Laboratory data

compound & method & Schottky barrier for electrons [eV] \\
\hline
GaAs ((110) face, n-type, atomically clean surface, with Be, 300 K) & experiment & 0.81 \\
Si ((111) face, n-type Si, type-A epitaxial interface, flat-band, with NiSi2) & experiment & 0.65 \\
Si (n-type, without heavily doped surface layer, with Au) & experiment & 0.8 \\
SiC (P63mc, film, 4H, C face, n-type epilayer, with Ti) & experiment & 1.25 \\
SiC (4H, n-type, C-face, with Au) & experiment & 2.07 \\
GaN (chemically cleaned, air-exposed surface, with Pd) & experiment & 0.91 \\
SiC (P63mc, 6H, n-type, with Pt, 300 K) & experiment & 1.04 \\
SiC (n-type, highest reported value, with Mo, 300 K) & experiment & 1.3 \\
ZnO ((0001) face, Zn-polar, ideality factor 1.3, with Pd) & experiment & 0.73 \\
GaAs ((110) face, n-type, atomically clean surface, with Pb, 300 K) & experiment & 0.83 \\
CdS (n-type, vacuum-cleaved surface, with Cu) & experiment & 0.35 \\
GaAs (n-type, Fermi level below conduction band minimum at high Al coverage, with Al, 60 to 300 K) & experiment & 0.7 \\
GaAs (Au/Mo/Ti multilayer contact, as deposited, with Ti) & experiment & 0.8 \\
GaAs ((100) face, n-type, clean surface, with Au) & experiment & 0.89 \\
GaAs (n-type, sputtered TaSi2 contact, anneal state unclear, with TaSi2) & experiment & 0.78 \\
Si (n-type Si, with Pd2Si) & experiment & 0.75 \\